Laboratory data

formula	bond length (measured) [Å]
AgTlTe2 (film, AgTlTe2 type (tI8), for Ag-Te)	2.7